Reported measurements

Experiment gives KI (Fm-3m, rock salt) an electronic permittivity of 2.7. Experiments find that Al0.2Ga0.8N (film, along c) has an electronic permittivity of 4.7. Experiments find that LiI has an electronic permittivity of 3.8. Experiment gives KCl (square of refractive index) an electronic permittivity of 2.2. Experiments find that BeTe (F-43m, zinc blende, 298 K) has an electronic permittivity of 7. Experiment gives CsBr (low temperature) an electronic permittivity of 2.8. Experiments find that Na0.65Ca0.35Al1.35Si2.65O8 (plagioclase, optical frequencies, natural mineral) has an electronic permittivity of 2.4. Experiment gives LiNbO3 (at optical frequency, along c) an electronic permittivity of 4.8. Experiment gives InP (cubic) an electronic permittivity of 9.5. Experiments find that In2O3 (film, doped with 1.5 at% Eu, sprayed film) has an electronic permittivity of 4.1. Experiments find that RbBr (square of refractive index, labelled sodium D line) has an electronic permittivity of 2.3. Experiments find that CuGaSe2 (I-42d, chalcopyrite, from refractive index squared) has an electronic permittivity of 7.3. Experiments find that SiC (298 K) has an electronic permittivity of 6.7.